{"formula": "(NH4)2SO4 (ferroelectric phase below -49.5 C, temperature independent, along c)", "source": "experimental", "spontaneous polarisation [μC/cm²]": 0.45}
{"formula": "KH2PO4 (maximum spontaneous polarisation)", "source": "experimental", "spontaneous polarisation [μC/cm²]": 5}
{"formula": "Ca2B6O11(H2O)5 (colemanite, 253 K)", "source": "experimental", "spontaneous polarisation [μC/cm²]": 0.46}
{"formula": "RbFe(MoO4)2 (P-3)", "source": "experimental", "spontaneous polarisation [μC/cm²]": 0.0005}
{"formula": "Pb0.43Ba0.57Nb2O6 (tungsten bronze, maximum spontaneous polarisation)", "source": "experimental", "spontaneous polarisation [μC/cm²]": 30}
{"formula": "Nd2Ti2O7", "source": "experimental", "spontaneous polarisation [μC/cm²]": 9}
{"formula": "Sr0.75Ba0.25Nb2O6 (tungsten bronze, maximum spontaneous polarisation)", "source": "experimental", "spontaneous polarisation [μC/cm²]": 32}
{"formula": "Bi4Ti3O12 (orthorhombic, along c, 298 K)", "source": "experimental", "spontaneous polarisation [μC/cm²]": 3.5}